Reported measurements

formula & method & effective paramagnetic moment [μB] \\
\hline
UCu2Ge2 (for U) & experiment & 2.1 \\
GdNi1.85Fe0.15 (Fd-3m, MgCu2 type, for Gd) & experiment & 8 \\